CaAl2Si2O8 (Ca-feldspar) | experimental | bulk modulus 85 GPa
Cu0.773Zn0.227 (from single-crystal elastic constants, 300 K) | experimental | bulk modulus 119.6 GPa
Si (R-3, Si-XII (r8), pressure derivative fixed at 5) | experimental | bulk modulus 108 GPa
Ag (isothermal, 160 K) | experimental | bulk modulus 104.6 GPa
CaMg(CO3)2 (dolomite, isotropic polycrystalline average) | experimental | bulk modulus 94.9 GPa
ZnSe (F-43m, zincblende) | experimental | bulk modulus 60 GPa
BaF2 (from single-crystal elastic constants, 195 K) | experimental | bulk modulus 59.9 GPa
HfB2 (derived from measured Young's and shear moduli; common value for TiB2, ZrB2 and HfB2, 298 K) | experimental | bulk modulus 210 GPa
(Mg0.91Fe0.09)2SiO4 (Fd-3m, ringwoodite (γ), adiabatic, aggregate average) | experimental | bulk modulus 188 GPa
Ni2SiO4 (Fd-3m, powder, spinel, pressure derivative assumed 4) | experimental | bulk modulus 214 GPa
Os (P63/mmc, hcp, adiabatic, 298 K) | experimental | bulk modulus 375 GPa
(GaSb)0.73(Ge2)0.27 (amorphous) | experimental | bulk modulus 40 GPa
C (diamond, 298 K) | experimental | bulk modulus 446.5 GPa
MgAl2O4 (Pnma, calcium ferrite type, pressure derivative fixed to 4) | experimental | bulk modulus 213 GPa
MgSiO3 (perovskite, isothermal, K' fixed at 4) | experimental | bulk modulus 254 GPa
Mg0.8Fe0.2O (Fm-3m, rock-salt, isothermal, second-order Birch-Murnaghan fit, 300 K) | experimental | bulk modulus 158 GPa
TeO2 (tetragonal, adiabatic, Hill average from single-crystal constants, 298 K) | experimental | bulk modulus 43.73 GPa
Fe (Im-3m, bcc, isothermal) | experimental | bulk modulus 163 GPa
Bi | experimental | bulk modulus 29.7 GPa
CdS (P63mc, greenockite, adiabatic, 298 K) | experimental | bulk modulus 62.7 GPa
Cu (isothermal, 240 K) | experimental | bulk modulus 135.6 GPa
V2O3 (R-3c, α-Al2O3 type (trigonal), isothermal, Hill average, 298 K) | experimental | bulk modulus 167.82 GPa
Kr (solid, 77 K) | experimental | bulk modulus 2.17 GPa
RbMnF3 (perovskite, adiabatic) | experimental | bulk modulus 68 GPa